Laboratory data

Ta (200 K) | experimental | resistivity 8.55 μΩ cm
Ni (conductivity, pure, 368 K) | experimental | resistivity 11.1 μΩ cm
Ti (673 K) | experimental | resistivity 119 μΩ cm
K (given as electrical conductivity) | experimental | resistivity 6.25 μΩ cm